Experimental results

YAlO3 (typical value, greatest principal value) | experimental | refractive index 1.947
MgF2 (at 184.968 nm, in the basal plane, 294 K) | experimental | refractive index 1.4342
(NH4)2SiF6 (at 589 nm, bararite, along c) | experimental | refractive index 1.391
HIO3 (at 580 nm, α, least principal value, 293 K) | experimental | refractive index 1.8436
CoSO4(H2O)7 (at 589 nm, bieberite, artificial crystals, middle principal value) | experimental | refractive index 1.482
NaNO2 (at 546 nm, least principal value) | experimental | refractive index 1.347
PbTlAs5S9 (Pbca, at 589 nm, hutchinsonite, middle principal value) | experimental | refractive index 3.176
AgGaSe2 (at 1060 nm, in the basal plane, 293 K) | experimental | refractive index 2.7
TiO2 (amorphous, film, at 500 nm, approximate, DC magnetron sputtered) | experimental | refractive index 2.5
NaBa3Si2B7O16(OH)4 (C2/c, at 589 nm, garrelsite, least principal value) | experimental | refractive index 1.62
CaSO4 (powder, anhydrite, mean index of pigment) | experimental | refractive index 1.59
GaAs (high-frequency optical limit) | experimental | refractive index 3.3
CaV12O30(H2O)14 (at 589 nm, fernandinite, single tabulated value) | experimental | refractive index 2.05
Ni (at 500 nm) | experimental | refractive index 1.54
NH4H2PO4 (at 400 nm, relative to vacuum, in the basal plane, 298 K) | experimental | refractive index 1.5408
FeSO4(H2O)7 (at 589 nm, melanterite, pure artificial, greatest principal value) | experimental | refractive index 1.4856
Ca(IO3)2(H2O) (at 589 nm, brüggenite, middle principal value) | experimental | refractive index 1.797
Na2SO4(H2O)10 (at 589 nm, middle principal value, 298 K) | experimental | refractive index 1.396
CaSrV2O6(OH)2(H2O)3 (at 589 nm, delrioite, middle principal value) | experimental | refractive index 1.834
BaSiO3 | experimental | refractive index 1.67
Gd2SiO5 (Ce-doped, 298 K) | experimental | refractive index 1.85
CaF2 (Fm-3m, at 400 nm, fluorite, read from a plotted curve) | experimental | refractive index 1.441
CaSiO3 (at 589 nm, wollastonite, natural mineral, about 3% of Ca replaced by Fe, Mn, Mg, Na, middle principal value) | experimental | refractive index 1.632
NaCa2Al5Si13O36(H2O)14 (at 589 nm, stilbite, middle principal value) | experimental | refractive index 1.499